The energy gap of AgBr is 2.6 eV.

Consider KPb2Br5, which has an energy gap of 4.12 eV.